Reported measurements

formula	refractive index (measured)
NaBr (at 5000 nm, cubic)	1.6
Ca4Si3O10(H2O)2 (at 589 nm, trabzonite, least principal value)	1.6
V (at 632.8 nm)	3.8
KBr (at 10000 nm)	1.5
Fe(UO2)2(AsO4)2(H2O)12 (at 589 nm, kahlerite, in the basal plane)	1.6
Ni (film, at 650 nm)	2
(NH4)2SO4 (at 589 nm, mascagnite, least principal value)	1.5
MgO (film, at 220 nm)	1.9
Al0.2Ga0.8As (at 980 nm)	3.4
NH4Fe(SO4)2(H2O)12 (at 589 nm, alum, 280 to 293 K)	1.5
RbI (at 589 nm, cubic, 298 K)	1.6
Cu (at 10000 nm)	12
MgAl6O10 (Fd-3m, at 589 nm, spinel, synthetic)	1.7
MgAl2O4 (Fd-3m, at 589 nm, spinel, flux-grown, purplish red, 298 K)	1.7
MnSiO3 (at 589 nm, rhodonite, natural gem crystals, approximate, middle principal value)	1.7
K2Mg(SO4)2(H2O)6 (at 486 nm, middle principal value)	1.5
MnSO4(H2O)5 (at 589 nm, triclinic, anisotropic crystal)	1.5
SiO2 (amorphous, film, CVD from silane and oxygen at 450 C, contains H)	1.4
LiNbO3 (film, at 632.8 nm, film on sapphire grown at 640 C, RBS thickness, in the basal plane)	2.3
Ca(UO2)2(VO4)2(H2O)9 (at 589 nm, tyuyamunite, greatest principal value)	1.9
Na4AlBeSi4O12Cl (at 589 nm, tugtupite, translucent faceted specimens, along c)	1.5
NaAlSi3O8 (at 589 nm, albite, natural, Ab 98.4 An 0.4 Or 1.2 mol%, middle principal value)	1.5
Ge2Sb2.5Te5 (amorphous, film, at 830 nm)	4.9
KNbO3 (at 514.5 nm, along a)	2.3